Bi₂MoO₆ has a 2.7 eV band gap. The band gap of ErMo₆S₈ is 0 eV, as it is metallic. For NiMoO₄ (C2/m), $E_g$ = 2.2 eV. For TlMo₆O₁₇, the band gap is zero.